Bandgap
- Pb9Sb8S21: 1.5 eV
- Pb2Ge(SeO3)4: 4.1 eV